composition	electron–phonon coupling constant (measured)
Ru (from Tc and Debye temperature, mu* = 0.13, McMillan)	0.38
LaRhSi3 (I4mm, BaNiSn3 type, McMillan)	0.5
Nb (tunnelling)	0.98
Sn (crystalline state)	0.7
Ag (empirical, from tunnelling, Tc and specific heat)	0.1
Zn	0.38
Os	0.4
Li (empirical, from tunnelling, Tc and specific heat)	0.41
Bi2Tl	1.6
Hg (solid, empirical value)	1.6
Nb3Sb (Pm-3n, A-15, average over Fermi surface)	0.3
Pb0.6Tl0.2Bi0.2 (tunnelling)	1.81
V (empirical, from tunnelling or Tc measurements)	0.6
Sn (tunnelling)	0.72
V (empirical, from tunnelling, Tc and specific heat)	0.6
Ta (empirical value)	0.65